Q: What density has been measured for Fe (293 K)?
A: 7861 kg/m³.

Q: What density has been measured for Ni (800 K)?
A: 8690 kg/m³.

Q: What density has been measured for Cu (Fm-3m, fcc)?
A: 8935 kg/m³.

Q: What density has been measured for TiO2 (I41/amd, anatase, theoretical density from unit cell)?
A: 3895 kg/m³.

Q: What density has been measured for K2SO4 (orthorhombic, 298 K)?
A: 2662 kg/m³.

Q: What density has been measured for SnCl2 (298 K)?
A: 3950 kg/m³.

Task: give the experimental result for SiO2 (amorphous, fused silica).
Answer: density 2194 kg/m³

Task: give the experimental result for Tc (isotope 99Tc).
Answer: density 11490 kg/m³

Q: What density has been measured for Ca4Al6O12(SO4) (I4132, cubic, distorted sodalite type)?
A: 2607 kg/m³.

Q: What density has been measured for Al (polycrystal, 298 K)?
A: 2712 kg/m³.

Task: give the experimental result for Ta2N (P63/mmc, hexagonal).
Answer: density 15600 kg/m³

Q: What density has been measured for H2 (solid, solid at triple point, 13.947 K)?
A: 86.79 kg/m³.